Experimental results

- Si (positive vacancy component, for Al): activation energy of diffusion (experimental) 4.2 eV
- Ti (Im-3m, β, above about 1200 C, for Mn): activation energy of diffusion (experimental) 2.8 eV
- HfO2 (ceramic, monoclinic, bulk tracer diffusion, approximate value, for O): activation energy of diffusion (experimental) 0.5 eV
- GaSb (for Ga): activation energy of diffusion (experimental) 3.1 eV
- Nb (dilute alpha-phase solution, for D): activation energy of diffusion (experimental) 0.14 eV
- Na4Al3Si3O12Cl (sodalite, for Na, 853 to 948 K): activation energy of diffusion (experimental) 1.8 eV
- Nb (α phase (H in solid solution), for H, 120 to 293 K): activation energy of diffusion (experimental) 0.068 eV
- K0.61Na0.39AlSi3O8 (alkali feldspar, in air, for Ba, along perpendicular to [001]): activation energy of diffusion (experimental) 4.7 eV
- PbSe (fast diffusion flux, for Na): activation energy of diffusion (experimental) 0.4 eV
- Na (Im-3m, polycrystal, bcc, for Na, 273 to 368 K): activation energy of diffusion (experimental) 0.45 eV
- PbS (S excess, for S): activation energy of diffusion (experimental) 1.2 eV
- Nb (Im-3m, bcc, for N): activation energy of diffusion (experimental) 1.5 eV